Measured properties

Researchers measured PbTe (approximate transmission edge) and found that its optical gap is 0.3 eV.
Researchers measured ZnTe (F-43m, sphalerite, direct, 300 K) and found that its optical gap is 2.3 eV.